Reported measurements

Zn4Si2O7(OH)2(H2O) (hemimorphite, 298 K) | experimental | unit cell a = 8.37 Å, b = 10.722 Å, c = 5.118 Å
Hf2SnC (211 MAX phase) | experimental | unit cell a = 3.32 Å, c = 14.39 Å
MgCuBi | experimental | unit cell a = 6.26 Å
YNi2B2C (I4/mmm, approximate) | experimental | unit cell a = 3.52 Å
SrY2O4 (powder, 298 K) | experimental | unit cell a = 10.077 Å, b = 11.914 Å, c = 3.41 Å
Li10.35Si1.35P1.65S12 (tetragonal, 800 K) | experimental | unit cell a = 8.765 Å, c = 12.67 Å
(Mn0.85Cr0.15)4Si7 (P-4c2, 298 K) | experimental | unit cell a = 5.537 Å, c = 17.532 Å
MoB2 (hexagonal) | experimental | unit cell c = 3.113 Å
CoSbS (pararammelsbergite type, 298 K) | experimental | unit cell a = 5.835 Å
WB (I41/amd, α-MoB type, tetragonal) | experimental | unit cell a = 3.115 Å, c = 16.92 Å
ZrC0.957 (Fm-3m, NaCl type, 296 K) | experimental | unit cell a = 4.683 Å
LiYS2 (Fm-3m, NaCl type, cations statistically distributed) | experimental | unit cell a = 5.473 Å
CaMnO3 (orthorhombic perovskite) | experimental | unit cell b = 7.449 Å
Mg1.0933Fe1.86V0.0467O4 (Fd-3m, ceramic, spinel, slowly cooled at 10 C/h) | experimental | unit cell a = 8.373 Å
Pb3(CO3)2(OH)2 (hexagonal) | experimental | unit cell a = 9.106 Å
Ba2LaPaO6 (ordered perovskite) | experimental | unit cell a = 8.885 Å
BaGe2S5 (cubic) | experimental | unit cell a = 14.899 Å
Cs2PbCl6 (J1_1 (K2PtCl6 type)) | experimental | unit cell a = 10.42 Å
Yb2Ni3B6 (298 K) | experimental | unit cell b = 8.604 Å
Pb8.04Fe1.96Sb12.13S28 (jamesonite, monoclinic solid solution) | experimental | unit cell a = 15.75 Å, b = 19.17 Å, c = 3.98 Å
Na8Ga6Si6O24(OH)2(H2O)6 (P-43n, powder, sodalite type) | experimental | unit cell a = 8.856 Å
Na2SiO3(H2O)9 (orthorhombic) | experimental | unit cell a = 11.7 Å, b = 16.9 Å, c = 11.5 Å
Sr(Cr0.5W0.5)O3 (perovskite, (NH4)3FeF6 type) | experimental | unit cell a = 7.82 Å
VN (face-centred cubic) | experimental | unit cell a = 4.13 Å